Reported measurements

Experiment gives Nd2O3 (hexagonal, 298 K) a heat capacity of 26.6 cal/(mol K).
Experiment gives CaAl2Si2O8 (anorthite, 298 K) a heat capacity of 50.4 cal/(mol K).
Experiment gives Pt (300 K) a heat capacity of 6.25 cal/(mol K).
Experiments find that Pb (Fm-3m, fcc, 298 K) has a heat capacity of 6.36 cal/(mol K).